Experimental results

- Fe0.9Al0.1OOH (Cmcm, lepidocrocite (γ)): Néel temperature (experimental) 44 K
- PuPd3 (Pm-3m, AuCu3 type): Néel temperature (experimental) 24.6 K
- UN (from magnetic Bragg peak intensity): Néel temperature (experimental) 49.5 K
- Dy (helix to paramagnet): Néel temperature (experimental) 179 K
- VF2 (proper screw order): Néel temperature (experimental) 7 K
- TbVO4 (I41/amd, zircon): Néel temperature (experimental) 0.61 K
- PuF3 (LaF3 type): Néel temperature (experimental) 9 K
- CoO: Néel temperature (experimental) 293 K
- Tm (c-axis moment oscillation below this temperature): Néel temperature (experimental) 53 K
- MnSi (P213, B20, bulk, helimagnetic ordering temperature): Néel temperature (experimental) 30 K
- Fe2O3 (α): Néel temperature (experimental) 955 K
- MnF2 (P42/mnm, rutile): Néel temperature (experimental) 67.7 K
- HoMnO3 (perovskite, onset of spin density wave order): Néel temperature (experimental) 41 K
- BiFeO3 (perovskite): Néel temperature (experimental) 670 K
- Dy0.8Ho0.2Sb (approximate): Néel temperature (experimental) 8.3 K
- MnS (β, hexagonal): Néel temperature (experimental) 110 K
- Er2O2SO4 (powder): Néel temperature (experimental) 1.55 K
- GdNiSn (Pnma, TiNiSi type): Néel temperature (experimental) 10.5 K
- Sr2CuO2Cl2 (K2NiF4 type): Néel temperature (experimental) 257 K
- TmB2C2: Néel temperature (experimental) 16.5 K
- Fe3Mn (cubic): Néel temperature (experimental) 425 K
- CePd2Ga (Pnma, YPd2Si type, approximate, from resistivity kink): Néel temperature (experimental) 3 K
- MgCu2O3: Néel temperature (experimental) 95 K
- Co3O4 (spinel): Néel temperature (experimental) 33 K